Reported measurements

compound	static permittivity (experimental)
Bi0.73Ba0.27Fe0.69Ti0.29Zn0.02O3 (ceramic, eps33 at constant stress, poled, coarse-grained, 0.17 wt% MnO2)	570
AlN (ceramic, liquid-phase sintered)	8.5
BaNd0.4Sm1.6Ti5O14 (ceramic, at microwave frequencies)	63
Pb0.88La0.12(Zr0.7Ti0.3)0.97O3 (ceramic, fired at 1370 C, after 4 kV/mm DC treatment, 298 K)	2890
Mg4NbSbO9 (ceramic, corundum-type, at microwave frequencies)	10
Ba4.5Nd8.5Bi0.5Ti18O54 (ceramic, at 3 GHz, randomly oriented grains)	93
ZnO (constant strain (clamped), along c)	8.8
Ca3Ti2O7 (ceramic, microwave frequency)	46
KNbO3 (orthorhombic, single-domain, at 100 kHz, along b, 298 K)	1200
Bi12GeO20 (effective value for high-frequency thickness-mode transducer)	38
Pb(Zr0.95Ti0.05)O3 (ceramic, doped with 1 wt% Sb2O5, poled, 295 K)	280
BaCO3	8.5
Pb(Cd0.075W0.075Ti0.45Zr0.40)O3 (ceramic, perovskite, with 2.0 wt% Sb2O3 added, piezoelectric ceramic)	1380
SiC (α, wurtzite type, at 1 MHz)	10
SrNb2O6 (ceramic, microwave frequency)	20
Al2O3 (ceramic, 99.5% alumina, at 1 MHz)	10
Ba4.5Nd7.2Bi1.8Ti18O54 (pseudo-tungsten-bronze, at microwave frequency)	106
Ba0.5Sr0.5TiO3 (film, 600 nm sol-gel film on LAO, 293 K)	2930
TiO2 (film, anodic, at 1 kHz)	50
SiO2 (amorphous, quasi-static, at or below 1 kHz)	3.8